Measured properties

formula & method & shear modulus [GPa] \\
\hline
MgO (ceramic, extrapolated to zero porosity, 298 K) & experiment & 132 \\
LiF (isotropic-solid value) & experiment & 51.5 \\
Cu (298 K) & experiment & 44.4 \\
CsCdBr3 (P63/mmc, G66, approximate) & experiment & 7.7 \\